Experiments find that PtPb4 (D1_d) has a unit cell of a = 6.666 Å, c = 5.978 Å.

Experiment gives Mg2TiO4 (Fd-3m, spinel, inverse spinel) a unit cell of a = 8.44 Å.

Experiments find that DyFeO3 (orthorhombic perovskite type) has a unit cell of a = 5.3 Å, b = 5.6 Å, c = 7.62 Å.

Experiment gives WC (WC type (Bh)) a unit cell of a = 2.91 Å, c = 2.84 Å.

Experiment gives Ge (diamond, 290 K) a unit cell of a = 5.65 Å.

Experiments find that W2C (β, probably L3' type, disordered carbon sites) has a unit cell of a = 3.002 Å.

Experiment gives PrSn3 (Pm-3m, ordered Cu3Au type) a unit cell of a = 4.725 Å.

Experiment gives FeSe (P63/mmc, B8_1) a unit cell of a = 3.632 Å, c = 5.91 Å.